Values from experiment

| composition | electron mobility [cm²/(V s)], experimental |
|---|---|
| CdSe (intrinsic, low impurity concentration, 400 K) | 500 |
| Ga0.48Al0.52Sb (polycrystal, n-type, Te-doped, apparent mobility, Hall, 300 K) | 30 |
| CdGa2Se4 (I-4, defect chalcopyrite, 298 K) | 33 |
| ZnTe (F-43m, zincblende, 298 K) | 350 |